{"formula": "NaCl (isothermal, 600 K)", "source": "experimental", "bulk modulus [GPa]": 19}
{"formula": "Fe3O4 (Fd-3m, magnetite, isothermal)", "source": "experimental", "bulk modulus [GPa]": 181}
{"formula": "Al (fcc, from single-crystal elastic constants)", "source": "experimental", "bulk modulus [GPa]": 78}
{"formula": "Mo", "source": "experimental", "bulk modulus [GPa]": 261}
{"formula": "Ti2SC (polycrystal, hexagonal MAX phase, 298 K)", "source": "experimental", "bulk modulus [GPa]": 140}
{"formula": "FeBO3 (trigonal, adiabatic, Hill average of single-crystal stiffnesses, 298 K)", "source": "experimental", "bulk modulus [GPa]": 224}
{"formula": "Cu (cubic, 298 K)", "source": "experimental", "bulk modulus [GPa]": 135}
{"formula": "MnS2 (powder, hauerite, isothermal)", "source": "experimental", "bulk modulus [GPa]": 76}
{"formula": "Mg2SiO4 (olivine, adiabatic, Hill average of single-crystal constants, 298 K)", "source": "experimental", "bulk modulus [GPa]": 129}
{"formula": "Pb", "source": "experimental", "bulk modulus [GPa]": 40}
{"formula": "GeO2 (quartz structure, isothermal, no pressure derivative given)", "source": "experimental", "bulk modulus [GPa]": 34}
{"formula": "FeO (cubic wustite, adiabatic, nonstoichiometric Fe_xO, 298 K)", "source": "experimental", "bulk modulus [GPa]": 155}
{"formula": "LiBr (Fm-3m, NaCl structure, 298 K)", "source": "experimental", "bulk modulus [GPa]": 26}
{"formula": "ZnTe (F-43m, zinc blende)", "source": "experimental", "bulk modulus [GPa]": 51}
{"formula": "C (Fd-3m, diamond, isothermal)", "source": "experimental", "bulk modulus [GPa]": 442}
{"formula": "LiF (Fm-3m, rocksalt, adiabatic)", "source": "experimental", "bulk modulus [GPa]": 70}